Reported measurements

composition, source, hyperfine field [kOe]
"Fe2.83O4 (Fe2+,3+ B site, for Fe, 298 K)", measured, 459
"Fe53Pd27Si12B8 (amorphous, most probable field, low temperature (80 K or below), for Fe)", measured, 285
"NiFe0.5Cr1.5O4 (powder, spinel, tetrahedral A site, approximate average of a field distribution, for Ni, 4.2 K)", measured, 630
"Ni0.99984Co0.00016 (powder, Co site, dilute Co in Ni, for Co, 298 K)", measured, 111
"Fe3Al (D site, ordered alloy, for Fe, 298 K)", measured, 294
"Rh2MnPb (Fm-3m, L2_1 Heusler, dilute Sn impurity, for Sn)", measured, 25
"FeF2 (P42/mnm, rutile, crystalline, for Fe, 0 K)", measured, 329
"Ca0.3Gd2.7Sn0.3Fe4.7O12 (garnet, octahedral a site, for Sn, 290 K)", measured, 155
"FeSn (other of two spin-axis/EFG orientations, for Fe, 4 K)", measured, 158
"Fe2O3 (powder, hematite, natural, in sedimentary rock, possibly Al/Ti substituted, for Fe, 78 K)", measured, 527
"AuEr (low temperature, within 4.2-80 K, relaxation effects present, for Er)", measured, 8300
"Cr0.95Fe0.05TiNdO5 (4h site, extrapolated to 0 K, for Fe, 0 K)", measured, 401